By experiment, one obtains for Ru2Th a superconducting temperature of 3.56 K. Measurements on MoRe (P42/mnm, D8b) yield a superconducting temperature of 7.8 K. Measurements on YBa2Cu3O6.88 (powder, orthorhombic Y123, 97% orthorhombic phase, BaCuO2 impurity) yield a superconducting temperature of 90.5 K. Measurements on YBa2Cu3O7 (film, zero resistance, polycrystalline laser-ablated film on SrTiO3) yield a superconducting temperature of 85 K. By experiment, one obtains for YBa2Cu3O7 (film, laser ablated c-axis film on LaAlO3) a superconducting temperature of 89.8 K. Measurements on Nb0.747Zr0.253 (nominal 25 wt% Zr) yield a superconducting temperature of 11 K. Measurements on Ba24Si100 (P4132, sample made under high pressure) yield a superconducting temperature of 1.4 K. Measurements on Si (film, B-doped, 4e21 B per cm3, laser-doped 40 nm layer) yield a superconducting temperature of 0.47 K. Measurements on KTl1.35Hg0.15C4 yield a superconducting temperature of 2.55 K. Measurements on Hg (solid) yield a superconducting temperature of 4.25 K. Measurements on Bi2Sr2Ca2Cu3O10 (2223, oxygen content 10+delta) yield a superconducting temperature of 110 K. By experiment, one obtains for Bi2Sr2Ca3Cu4O12 (film, Bi-2234, zero resistance) a superconducting temperature of 43 K. By experiment, one obtains for Tl2Ba2Ca2Cu3O10 (film, laser-deposited on MgO) a superconducting temperature of 110 K. By experiment, one obtains for Mo2B a superconducting temperature of 5.3 K. By experiment, one obtains for ScPt2 (Fd-3m, C15) a superconducting temperature of 0.7 K. Measurements on Zr2Ni (polycrystal) yield a superconducting temperature of 1.18 K.